Values from experiment

## K2IrCl6 (for Ir)
Measured results
effective paramagnetic moment: 1.65 μB

## Cu0.99735Mn0.00265 (annealed, quenched-melt ingot, for Mn)
Measured results
effective paramagnetic moment: 4.92 μB

## TbP (above 8 K, for Tb)
Measured results
effective paramagnetic moment: 9.2 μB

## TbRu2Ge2 (for Tb)
Measured results
effective paramagnetic moment: 10.9 μB

## MnS (F-43m, β, B3, for Mn)
Measured results
effective paramagnetic moment: 5.82 μB

## AmO2 (Fm-3m, CaF2 type, for Am)
Measured results
effective paramagnetic moment: 1.5 μB

## YbB12 (polycrystal, Curie-Weiss fit, 90 to 1200 K, for Yb)
Measured results
effective paramagnetic moment: 4.28 μB

## BiMnO3 (monoclinic distorted perovskite, for Mn)
Measured results
effective paramagnetic moment: 5 μB

## Fe(OH)2 (P-3m1, CdI2 type, for Fe, 298 K)
Measured results
effective paramagnetic moment: 5.22 μB

## CeIn (fit above about 73 K, for Ce)
Measured results
effective paramagnetic moment: 2.63 μB

## Cs2Cr(SO4)2(H2O)2 (violet form, antiferromagnetically coupled Cr pairs, for Cr, 90 K)
Measured results
effective paramagnetic moment: 0.48 μB

## Cs2ReCl6 (for Re, 90 K)
Measured results
effective paramagnetic moment: 2.87 μB